Q: What saturation moment per atom has been measured for Fe2O3 (γ, inverse spinel on a tetragonal superlattice, 4.2 K)?
A: 0.47 μB.

Task: give the experimental result for NiFe2O4 (Fd-3m, inverse spinel).
Answer: saturation moment per atom 0.33 μB

Q: What saturation moment per atom has been measured for Gd82Rh18 (amorphous, melt-spun ribbon, in 18 kOe field, 4.2 K)?
A: 4.8 μB.

Task: give the experimental result for Fe0.496Ni0.504.
Answer: saturation moment per atom 1.7 μB

Task: give the experimental result for Fe.
Answer: saturation moment per atom 2.2 μB

Q: What saturation moment per atom has been measured for Y3Fe5O12 (Ia-3d, garnet, absolute saturation moment)?
A: 0.23 μB.

Q: What saturation moment per atom has been measured for Co0.3Ni0.4Fe2.3O4 (Fd-3m, spinel, 10 K)?
A: 0.46 μB.

Q: What saturation moment per atom has been measured for Fe0.302Ni0.698?
A: 1.3 μB.

Q: What saturation moment per atom has been measured for Zn0.989Cu0.01Li0.001O (film, n-type, oxygen-deficient, grown at 0.04 Pa O2, approximate, per Cu, 298 K)?
A: 0.0013 μB.

Task: give the experimental result for Ni0.9812Mo0.0188 (extrapolated to 0 K, 0 K).
Answer: saturation moment per atom 0.51 μB

Q: What saturation moment per atom has been measured for GdFe10W2 (I4/mmm, ThMn12 type, 293 K)?
A: 0.87 μB.

Q: What saturation moment per atom has been measured for Fe (Im-3m, bcc, ground state)?
A: 2.2 μB.

Q: What saturation moment per atom has been measured for UNiSi2 (Cmcm, CeNiSi2 type)?
A: 0.28 μB.

Q: What saturation moment per atom has been measured for HoPd2Si (Pnma, Fe3C type)?
A: 1.9 μB.

Task: give the experimental result for La2Co14B (4.2 K).
Answer: saturation moment per atom 1.2 μB

Task: give the experimental result for Fe (Im-3m, film, bcc, 5.6 monolayers on Ag(001), Pd/Au capped, 4 K).
Answer: saturation moment per atom 2.7 μB

Task: give the experimental result for Gd3Fe28.4V0.6H6.9 (C2/m, powder, 4.2 K).
Answer: saturation moment per atom 1 μB

Q: What saturation moment per atom has been measured for BaFe12O19 (M-type magnetoplumbite)?
A: 0.62 μB.

Task: give the experimental result for Gd2Fe14B (4.2 K).
Answer: saturation moment per atom 1.1 μB

Task: give the experimental result for Ni0.937Ta0.063 (extrapolated to 0 K).
Answer: saturation moment per atom 0.28 μB

Q: What saturation moment per atom has been measured for Fe3O4 (magnetite, spinel, from saturation magnetisation)?
A: 0.6 μB.

Q: What saturation moment per atom has been measured for NdOs2?
A: 0.45 μB.

Q: What saturation moment per atom has been measured for EuS (fcc)?
A: 3.5 μB.

Q: What saturation moment per atom has been measured for Fe (bulk value, 300 K)?
A: 2.2 μB.